Ag (fcc) was studied experimentally, and its Young's modulus equals 75.5 GPa.

As measured, Ta (bcc) is found to have a Young's modulus of 181 GPa.

Fe (Im-3m, polycrystal, bcc, random crystal orientations) was studied experimentally, and its Young's modulus equals 207 GPa.

C (amorphous, film, diamond-like carbon, hydrogen-free DLC deposited at 1e-1 Pa) was studied experimentally, and its Young's modulus equals 450 GPa.

Cu (polycrystal, 300 K) was studied experimentally, and its Young's modulus equals 122 GPa.

As measured, H2O (ice, 269 K) is found to have a Young's modulus of 9.6 GPa.

Fe (bcc, derived from single-crystal elastic constants, along [100]) was studied experimentally, and its Young's modulus equals 131 GPa.

As measured, Pd77.5Cu6Si16.5 (amorphous) is found to have a Young's modulus of 93.1 GPa.

Ag was studied experimentally, and its Young's modulus equals 77 GPa.

As measured, MoS2 (monolayer, approximate) is found to have a Young's modulus of 270 GPa.

Bi2Sr2Ca2Cu3O10 (ceramic, Bi2223, extrapolated to zero porosity, rods) was studied experimentally, and its Young's modulus equals 127 GPa.

Al (polycrystal, tube, 291 K) was studied experimentally, and its Young's modulus equals 71.88 GPa.

Be2C was studied experimentally, and its Young's modulus equals 314.4 GPa.

Cu (at 273 or 293 K) was studied experimentally, and its Young's modulus equals 120 GPa.

Pt was studied experimentally, and its Young's modulus equals 175 GPa.

Ni (polycrystal, soft) was studied experimentally, and its Young's modulus equals 206.84 GPa.